| compound | cohesive energy [kJ/mol], lab-measured |
|---|---|
| Tl | 180.4 |
| Au (atomisation enthalpy at 25 C, 298 K) | 368.2 |